Reported measurements

| compound | magnetic order, experimental |
|---|---|
| Pr1.90Ca0.10CuO4 (T', as-grown, Cu spin order) | antiferromagnetic |
| Ni3Mn | ferromagnetic |
| CeCrGe3 | ferromagnetic |
| CeCu2Ge2 (I4/mmm, ThCr2Si2 type) | antiferromagnetic |